TiGa₃ is a metallic conductor, and has no bandgap. SrTiO₃ is a wide-gap material. Its bandgap is around 3.2 eV.